Reported measurements

Ni3Ti (P63/mmc, D0_24) was studied experimentally, and its unit cell equals a = 5.101 Å, c = 8.307 Å.
As measured, Er2GeO5 (monoclinic, unique axis c setting) is found to have a unit cell of a = 14.86 Å, b = 10.56 Å, c = 6.83 Å.
As measured, W2C (P63/mmc, L'3 type) is found to have a unit cell of a = 2.99 Å, c = 4.72 Å.
H2O (ice V, quenched, metastable at 1 atm, 98 K) was studied experimentally, and its unit cell equals a = 9.22 Å, b = 7.54 Å, c = 10.35 Å.
As measured, InHoSe3 (cubic) is found to have a unit cell of a = 11.382 Å.
CsBa2SnS4Cl (α, monoclinic) was studied experimentally, and its unit cell equals b = 8.793 Å.
As measured, LiI(H2O)3 is found to have a unit cell of a = 7.47 Å, c = 5.46 Å.
C (P63/mmc, graphite (A9)) was studied experimentally, and its unit cell equals a = 2.46 Å, c = 6.75 Å.
Fe1.9Mn1.1Al (Fm-3m, polycrystal, L2_1, nominal composition) was studied experimentally, and its unit cell equals a = 5.816 Å.
Cu2CoGeSe4 (orthorhombic) was studied experimentally, and its unit cell equals a = 5.586 Å.
(La0.9Ba0.1)2CuO4 (I4/mmm, K2NiF4 type, tetragonal) was studied experimentally, and its unit cell equals a = 3.791 Å, c = 13.35 Å.
Mg(HCO3)(OH)(H2O)2 (nesquehonite) was studied experimentally, and its unit cell equals a = 7.705 Å, b = 5.367 Å, c = 12.121 Å.